- InP (at 500 nm): extinction coefficient (measured) 0.47